{"formula": "Fe0.50Cr0.50H0.81 (hcp, relative to alpha-Fe0.947Cr0.053, for Fe, 4.2 K)", "source": "measured", "isomer shift [mm/s]": 0.23}
{"formula": "Ba0.4La0.6CoO3 (relative to Fe metal; low-energy line, low-spin trivalent and tetravalent sites, for Fe, 577 K)", "source": "measured", "isomer shift [mm/s]": -0.11}
{"formula": "Y2Fe14B (4e site, vs alpha-Fe, for Fe, 298 K)", "source": "measured", "isomer shift [mm/s]": -0.09}
{"formula": "Mg2Fe(CN)6 (relative to metallic iron, for Fe, 300 K)", "source": "measured", "isomer shift [mm/s]": -0.097}
{"formula": "NaFeF4 (crystalline, relative to metallic iron at 300 K, for Fe)", "source": "measured", "isomer shift [mm/s]": 0.46}
{"formula": "SnH4 (relative to SnO2, for Sn)", "source": "measured", "isomer shift [mm/s]": 1.27}
{"formula": "Fe0.89S (pyrrhotite, centre shift vs Fe, octahedral Fe2+, 36% component, for Fe, 285 K)", "source": "measured", "isomer shift [mm/s]": 0.68}
{"formula": "I2Cl4Br2 (129I, relative to ZnTe; at liquid nitrogen temperature; site with coupling +3040 MHz, for I)", "source": "measured", "isomer shift [mm/s]": 3.48}
{"formula": "Eu0.2Gd0.8FeO3 (against alpha-Fe, for Fe, 298 K)", "source": "measured", "isomer shift [mm/s]": 0.35}
{"formula": "InSb (relative to Ni21Sn2B6 (121mSn source), for Sb)", "source": "measured", "isomer shift [mm/s]": -1.666}
{"formula": "TeF6 (against Cu(Sb) source at 4.2 K, for Te, 4.2 K)", "source": "measured", "isomer shift [mm/s]": -1.64}
{"formula": "K3Fe(CN)6 (against 310 stainless steel, for Fe, 298 K)", "source": "measured", "isomer shift [mm/s]": 0}
{"formula": "EuPd2Si2 (relative to 151SmF3 source, for Eu, 298 K)", "source": "measured", "isomer shift [mm/s]": -7.6}
{"formula": "SrFeO4 (relative to alpha-Fe, for Fe, 298 K)", "source": "measured", "isomer shift [mm/s]": -0.86}
{"formula": "Fe0.91C0.09 (martensite, against α-Fe; Fe next-nearest neighbour to octahedral C, for Fe, 65 K)", "source": "measured", "isomer shift [mm/s]": 0.12}
{"formula": "Fe3(PO4)2(H2O)8 (vivianite, against alpha-Fe; Fe(II) site with larger quadrupole splitting, for Fe, 80 K)", "source": "measured", "isomer shift [mm/s]": 1.34}